Values from experiment

In the laboratory, LaCl3 (at 335 nm) shows a refractive index of 1.9.

In the laboratory, Na2CO3(H2O)10 (at 589 nm, monoclinic, middle principal value) shows a refractive index of 1.425.

According to lab measurements, HfO2 (film, at 382.5 nm) has a refractive index of 1.99.

According to lab measurements, HfS2 has a refractive index of 2.49.

In the laboratory, ZnO shows a refractive index of 2.

According to lab measurements, MgAl2O4 (Fd-3m, spinel, visible light) has a refractive index of 1.72.

According to lab measurements, KAlSi2O6 (at 589 nm, leucite, greatest principal value) has a refractive index of 1.509.

In the laboratory, Mg2Al4Si3O10(OH)8 (at 589 nm, sudoite, optically negative sample, greatest principal value) shows a refractive index of 1.583.